composition	Néel temperature (experimental) [K]
PrFeO3 (Pnma, orthorhombic perovskite, Fe sublattice, weak ferromagnetism)	705
Er0.75Tb0.25 (basal plane helical order)	127
Nd (P63/mmc, double hcp, moments at hexagonal sites)	19.2
MnWO4 (P2/c, paramagnetic to incommensurate collinear AF3)	13.2
Dy3Ga5O12 (Ia-3d, garnet)	0.375
YBa2(Cu0.9Fe0.1)3O6.5 (powder, order of Cu(2) site)	280
Cr3Se4 (ordered NiAs type)	80
FeF2 (approximate value)	80
NiO (film, 5 monolayer (100) film on MgO(100))	295
TbB4 (P4/mbm, UB4 type)	43
Ir0.5Mn0.5	1145
Ce(Ru0.05Rh0.95)2Si2 (approximate)	13
FeF3(H2O)0.33 (Cmcm, hexagonal tungsten bronze)	129
FeOF	315
HoAlO3	0.16
TbAs	12